The gap of Tc3W2 is 0 eV, as it is metallic.

The gap in WO3 amounts to around 2.7 eV.